{"formula": "Be92.1Ni7.9 (polycrystal, for Ni, 1173 to 1373 K)", "source": "lab-measured", "activation energy of diffusion [kJ/mol]": 188}
{"formula": "Be (for Ag, in the basal plane, 929 to 1170 K)", "source": "lab-measured", "activation energy of diffusion [kJ/mol]": 181}